Measured properties

compound	refractive index (experimental)
CaSO4 (Cmcm, at 656.3 nm, anhydrite, greatest principal value)	1.6112
CaTiSiO5 (titanite, red light, greatest principal value)	2.041